Laboratory data

compound	magnetic order (lab-measured)
ErBa2Cu3O7 (rare-earth sublattice)	antiferromagnetic
Ag2NiFeF7 (weberite type)	ferrimagnetic
EuRh2Si2	antiferromagnetic
Mn0.98Cu0.02Sb (P63/mmc, powder, NiAs type)	ferromagnetic
NdP	antiferromagnetic
TbCo4B4	antiferromagnetic
BaFeO3 (hexagonal, below 160 K; ferromagnetic from 160 to 250 K)	antiferromagnetic
CuSO4(NH3)4(H2O)	antiferromagnetic
Li0.9Cr0.9Ni0.2O2 (R-3m, polycrystal, α-NaFeO2 type)	antiferromagnetic
MnGa2O4 (cubic spinel)	antiferromagnetic
NaMnAs (P4/nmm, PbFCl type)	antiferromagnetic
Rb2Fe4Se5 (√5×√5 Fe-vacancy superlattice, block-checkerboard, spins along c)	antiferromagnetic
DyOOH (P21/m, monoclinic)	antiferromagnetic
Nd5Co21B4 (melt-spun)	ferromagnetic
NiF2 (P42/mnm, rutile, canted, weak ferromagnetic moment, spins perpendicular to c)	antiferromagnetic
La0.7Sr0.3MnO3 (film, polycrystalline film on r-cut sapphire, 298 K)	ferromagnetic
Fe65Al35 (disordered alloy)	ferromagnetic
Nd0.5Sr0.5MnO3 (CE-type, charge-ordered, below 150 K)	antiferromagnetic
Fe8N (bct)	ferromagnetic
TbMnO3 (Pnma, orthorhombic)	antiferromagnetic
HoAu (Pm-3m, CsCl type)	antiferromagnetic
Ni3Fe (298 K)	ferromagnetic
La0.67Ca0.33Mn0.85Cr0.15O3 (5 K)	ferromagnetic
CoCl2 (ferromagnetic layers coupled antiferromagnetically)	antiferromagnetic